Laboratory data

When TiO2 (tetragonal) is measured, the thermal conductivity is 8.3 W/(m K).

When Cd (273 to 373 K) is measured, the thermal conductivity is 92 W/(m K).

Researchers measured TiC (face centered cubic, 298 K) and found that its thermal conductivity is 20.5 W/(m K).

Researchers measured Ta4AlC3 (413 MAX phase, lattice part, electronic part subtracted via Wiedemann-Franz, 1300 K) and found that its thermal conductivity is 6 W/(m K).

Researchers measured BaCu2Te2 (α-BaCu2S2 type, as-prepared, degenerate semiconductor, 300 K) and found that its thermal conductivity is 2.3 W/(m K).

When CoP3 (Im-3, polycrystal, skutterudite, hot-pressed, 87% dense, 298 K) is measured, the thermal conductivity is 18.5 W/(m K).

Researchers measured Bi0.5Sb1.5Te3 (with 4 wt% excess Te and 1 wt% Se added, total conductivity, 298 K) and found that its thermal conductivity is 1.42 W/(m K).

Researchers measured Ni (100 K) and found that its thermal conductivity is 158 W/(m K).

Researchers measured C (diamond, type IIa, 473 K) and found that its thermal conductivity is 1300 W/(m K).

Researchers measured SrCl2 (ceramic, hot-pressed, impure, corrected for 3 vol% TiO2 opacifier, 90 K) and found that its thermal conductivity is 7.17 W/(m K).

When SiO2 (α-quartz, 295 K) is measured, the thermal conductivity is 7.99 W/(m K).

When Au (Fm-3m, fcc, 273 K) is measured, the thermal conductivity is 311.4 W/(m K).